Values from experiment

Researchers measured KI (Fm-3m, rock salt, 298 K) and found that its Grüneisen parameter is 1.539. Researchers measured RbCl (300 K) and found that its Grüneisen parameter is 1.45. Researchers measured ZnAl2O4 (Fd-3m, powder, spinel) and found that its Grüneisen parameter is 1.39. When PbMoO4 (Hill average from single-crystal elastic constants, 298 K) is measured, the Grüneisen parameter is 1.393. Researchers measured MnO (400 K) and found that its Grüneisen parameter is 1.51. Researchers measured KCoF3 (Pm-3m, perovskite, 298 K) and found that its Grüneisen parameter is 1.559. When Co is measured, the Grüneisen parameter is 1.99.